Measured properties

- NbSi2 (load 50 g): microindentation hardness (experimental) 1050 kgf/mm²
- FeAl2: microindentation hardness (experimental) 1030 kgf/mm²